Measured properties

In the laboratory, CaMn4(SiO3)5 (at 589 nm, least principal value) shows a refractive index of 1.729.
In the laboratory, K2Mg(SO4)2(H2O)6 (at 486.1 nm, picromerite, least principal value) shows a refractive index of 1.4658.
In the laboratory, (NH4)3FeF6 (at 589 nm) shows a refractive index of 1.442.
In the laboratory, CsBr (at 589 nm, 8-coordinate polymorph) shows a refractive index of 1.698.
According to lab measurements, Ca3Al2Si3O12 (Ia-3d, at 589 nm, grossular garnet, green natural gem (tsavolite)) has a refractive index of 1.74.
According to lab measurements, Cr2(PO4)2(H2O) (at 589 nm, middle principal value) has a refractive index of 1.81.
According to lab measurements, CaAl2Si7O18(H2O)7 (at 589 nm, stilbite, mean of the principal indices) has a refractive index of 1.5.
In the laboratory, H4Ca(TeO3)3 (at 589 nm, carlfriesite, middle principal value) shows a refractive index of 2.095.
According to lab measurements, Hg(CN)2 (at 589 nm, tetragonal, single value for anisotropic crystal) has a refractive index of 1.645.
In the laboratory, Be2SiO4 (R-3, at 670 nm, phenakite, relative to air, in the basal plane) shows a refractive index of 1.6506.
In the laboratory, KH2PO4 (at 400 nm, in air, in the basal plane) shows a refractive index of 1.524.
In the laboratory, Ca3Al2(SiO4)3 (Ia-3d, at 589 nm, grossular garnet, natural mineral) shows a refractive index of 1.74.
According to lab measurements, CsI (at 500 nm, 297 K) has a refractive index of 1.8064.
According to lab measurements, PbZrO3 (at 589 nm, middle principal value) has a refractive index of 2.18.
In the laboratory, LiF (long-wavelength electronic limit n_inf, extrapolated) shows a refractive index of 1.388.
According to lab measurements, Mg7(SiO4)3F2 (Pnma, at 589 nm, humite, synthetic F end member, least principal value) has a refractive index of 1.598.
In the laboratory, As39Se61 (amorphous, at 1550 nm) shows a refractive index of 2.81.
In the laboratory, CdO (at 671 nm, cubic) shows a refractive index of 2.49.
According to lab measurements, Al (film, at 220 nm, 298 K) has a refractive index of 0.14.
In the laboratory, Zn2Fe(PO4)2(H2O)4 (at 589 nm, phosphophyllite, least principal value) shows a refractive index of 1.597.
In the laboratory, Nd0.05Y0.95Al3(BO3)4 (at 436 nm, in the basal plane) shows a refractive index of 1.797.
According to lab measurements, GaAs (transparent region) has a refractive index of 3.6.
In the laboratory, CuCl2(H2O)2 (at 589 nm, orthorhombic, middle principal value) shows a refractive index of 1.683.
According to lab measurements, KH2PO4 (at 1500 nm, absolute, relative to vacuum, in the basal plane, 297.95 K) has a refractive index of 1.4804.